Reported measurements

| formula | bulk modulus [GPa], measured |
|---|---|
| NaF | 46.7 |
| Hf2SnC (MAX 211) | 169 |
| Zn (isothermal) | 61.459 |
| Mg2SiO4 (wadsleyite (β), adiabatic, anhydrous) | 170.7 |
| K (isothermal, 298 K) | 3.38 |
| SrCO3 (Pnma, strontianite (aragonite type), adiabatic, aggregate from single-crystal stiffnesses, 298 K) | 59 |
| Ag (isothermal, 298 K) | 110.73 |
| SiO2 (P42/mnm, stishovite) | 316 |
| MgO (adiabatic) | 162.8 |
| CaF2 (cubic) | 82.7 |
| CsBr (Pm-3m, CsCl structure, from equation-of-state fit) | 14.8 |
| CaCO3 (R-3c, calcite, adiabatic, Hill average of single-crystal stiffnesses, 298 K) | 76.12 |
| RbBH4 | 14.5 |
| Al2O3 (R-3c, α-Al2O3, adiabatic, Hill average of single-crystal constants, 300 K) | 250.12 |
| MgSiO3 (low-pressure clinoenstatite, isothermal, 300 K) | 111.1 |
| Mg60Cu25Gd15 (amorphous) | 46.6 |
| RbCl (Fm-3m, rock salt, isothermal, from single-crystal elastic constants, 298 K) | 15.58 |
| Fe2SiO4 (fayalite, 298 K) | 125.6 |
| Ca | 17 |
| RbCl (from single-crystal elastic constants, 90 K) | 18.8 |
| MgAg | 66 |
| Fe | 160 |
| Na2S (Fm-3m, antifluorite, isothermal, literature value used as model input) | 49.4 |
| LiCl (adiabatic, 298 K) | 31.53 |
| Ti2SC | 191 |
| Mg2SiO4 (wadsleyite, anhydrous, K' = 4.3) | 167 |
| NaCl (800 K) | 15.739 |
| GaSb (cubic) | 55 |
| Fe3C (cementite, ferromagnetic state, isothermal, 300 K) | 179.4 |
| GaAs (1.1e+19 carriers per cm³, Te-doped) | 74 |
| TiB2 | 244 |
| PbS (cubic, from single-crystal elastic constants, 293 K) | 62.1 |